Laboratory data

Experiments find that CdS (wurtzite, zincblende, 300 K) has a density of 4.82 g/cm³.
Experiment gives Fe5.5Si4O10(OH)8 (greenalite) a density of 3.3 g/cm³.
Experiments find that ZnS has a density of 4.075 g/cm³.
Experiment gives IBr (Cmc21, 283 K) a density of 4.4135 g/cm³.
Experiment gives Hg2I2 (tetragonal, X-ray density) a density of 7.7 g/cm³.
Experiments find that BaCrO4 (Pnma, orthorhombic, barite type) has a density of 4.498 g/cm³.
Experiment gives Ne (fcc, 10 K) a density of 1.503 g/cm³.
Experiment gives H2O (P42/nmc, ice VI, metastable at atmospheric pressure, 110 K) a density of 1.33 g/cm³.
Experiments find that Ca(AlSi2O6)2(H2O)2 (wairakite) has a density of 2.26 g/cm³.
Experiment gives Fe2(SO4)3(H2O)7.5 (kornelite) a density of 2.306 g/cm³.
Experiments find that CsAl(SO4)2(H2O)12 has a density of 1.97 g/cm³.
Experiment gives Pd0.6Ag0.4 a density of 11.4 g/cm³.
Experiment gives Ca5(SiO4)2(CO3) (spurrite, given as relative density) a density of 3.014 g/cm³.
Experiment gives Ag2Cr2O7 (triclinic) a density of 4.77 g/cm³.
Experiments find that Si3N4 (P31c, α) has a density of 3.196 g/cm³.
Experiment gives Tm a density of 9.34 g/cm³.